Laboratory data

formula & method & unit cell \\
\hline
Co2Ge3Te3 (trigonal) & experiment & a = 12.33 Å, c = 15.11 Å \\
B2O3 (P31, B2O3-I, trigonal) & experiment & a = 4.34 Å, c = 8.34 Å \\
Tm (P63/mmc, hcp, 293 K) & experiment & a = 3.53 Å, c = 5.58 Å \\
AlN (P63mc, film, wurtzite, as-grown sputtered 4.7 um film on sapphire, strained) & experiment & c = 5 Å \\
Mn (I-43m, α, average of several determinations, 298 K) & experiment & a = 8.91 Å \\
BeTe (F-43m, sphalerite) & experiment & a = 5.61 Å \\
BaZrO3 (cubic cell) & experiment & a = 4.19 Å \\
NaCa2Mg4Al3Si6O22(OH)2 (pargasite, 298 K) & experiment & a = 9.87 Å, b = 18.01 Å, c = 5.3 Å \\
W0.62N0.5O0.5 (powder, cubic) & experiment & a = 4.14 Å \\
MoO3 (molybdite, Pbnm setting, 299 K) & experiment & a = 3.96 Å, b = 13.86 Å, c = 3.7 Å \\
(NH4)2PdCl4 (P4/mmm, K2PtCl4 type) & experiment & a = 7.21 Å, c = 4.26 Å \\
Ce2S3 (body centered cubic) & experiment & a = 8.64 Å \\
KDy2Cl7 (monoclinic) & experiment & a = 12.74 Å, b = 6.88 Å, c = 12.62 Å \\
Mo5Si3 (I4/mcm, D8m) & experiment & a = 9.64 Å, c = 4.91 Å \\
PrBa2Cu3O7 (orthorhombic) & experiment & a = 3.88 Å, b = 3.93 Å, c = 11.74 Å \\
Cd(PO3)2 (low-temperature form) & experiment & a = 9.61 Å, b = 13.7 Å, c = 7.04 Å \\
Cs4O6 (I-43d, powder, 300 K) & experiment & a = 9.85 Å \\
Fe3AlC (Pm-3m, CaTiO3 type) & experiment & a = 3.76 Å \\
FeTe2 (marcasite type) & experiment & b = 6.26 Å, c = 3.85 Å \\
In2S3 (powder, defect spinel, powder contains some free sulfur) & experiment & a = 10.75 Å \\
BaSO4 (baryte) & experiment & c = 7.15 Å \\
HgBa2CuO4 (P4/mmm, tetragonal, oxygen content 4+delta) & experiment & c = 9.51 Å \\
HfTe1.93 (hexagonal) & experiment & a = 3.95 Å, c = 6.65 Å \\
Fe2Si2O6 (orthoferrosilite, 298 K) & experiment & a = 18.42 Å, b = 9.08 Å, c = 5.24 Å \\